Zr4Al3 has no band gap: it is a metal. NiZr2 is a metal, with no band gap. Ti0.75Zr0.25 is a metal (Eg = 0 eV). Zr75Rh25 is metallic, so its band gap is 0 eV.